Experimental results

In the laboratory, Al2O3 (in the basal plane, 273 to 1700 K) shows a linear thermal expansion coefficient of 8.16 10⁻⁶/K.

In the laboratory, Cu (273 to 373 K) shows a linear thermal expansion coefficient of 17 10⁻⁶/K.

According to lab measurements, Os (along c, 823 K) has a linear thermal expansion coefficient of 8.3 10⁻⁶/K.

According to lab measurements, ZnO (P63mc, wurtzite, mean linear coefficient, alpha_1000) has a linear thermal expansion coefficient of 7.3 10⁻⁶/K.

In the laboratory, Cu (oxygen-free copper, C10200, wrought, 293 to 573 K) shows a linear thermal expansion coefficient of 17.6 10⁻⁶/K.

According to lab measurements, Fe (typical value, 298 K) has a linear thermal expansion coefficient of 11.7 10⁻⁶/K.

According to lab measurements, Pr (α, average over range, 100 to 1073 K) has a linear thermal expansion coefficient of 6.5 10⁻⁶/K.

In the laboratory, Ta (body-centered cubic) shows a linear thermal expansion coefficient of 6.5 10⁻⁶/K.

In the laboratory, BeAl2O4 (alexandrite, Cr-doped, along b) shows a linear thermal expansion coefficient of 6 10⁻⁶/K.

According to lab measurements, SiO2 (α-quartz, in the basal plane) has a linear thermal expansion coefficient of 13.2 10⁻⁶/K.

In the laboratory, Pd3Sn (500 K) shows a linear thermal expansion coefficient of 13.8 10⁻⁶/K.

In the laboratory, Al2O3 (R-3c, ceramic, α, Lucalox dense alumina) shows a linear thermal expansion coefficient of 6.5 10⁻⁶/K.